Experimental results

K2CuCl4(H2O)2 (at 486 nm, along c) | measured | refractive index 1.6287
NaCaB5O9(H2O)8 (at 589 nm, ulexite, middle principal value) | measured | refractive index 1.51
PbNb4O11 (at 1064.2 nm, point group mm2, greatest principal value) | measured | refractive index 2.3254
ZnS (at 589 nm, sphalerite, mean index) | measured | refractive index 2.37